[measured] PuGe2 (I41/amd, ThSi2 type): Curie temperature = 35 K
[measured] GdCd: Curie temperature = 264 K